Sr(NO3)2 (Pa-3, cubic, at 167 kHz) | lab-measured | static permittivity 5.33
Na0.485K0.485La0.01Nb0.95Ta0.05O3 (ceramic, at 10 kHz) | lab-measured | static permittivity 815
SnO2 (at 10 kHz to 10 GHz, along c, 298 K) | lab-measured | static permittivity 9
Hg0.6Cd0.4Te (300 K) | lab-measured | static permittivity 15
Mn4Nb2O9 (ceramic, corundum-type, at microwave frequencies) | lab-measured | static permittivity 16
K0.5Na0.5NbO3 (ceramic, orthorhombic, at 100 kHz, sintered at 1080 C) | lab-measured | static permittivity 309
ZnSO4(H2O)7 | lab-measured | static permittivity 6.2
BaTiO3 (perovskite, constant stress, along polar axis, along c) | lab-measured | static permittivity 168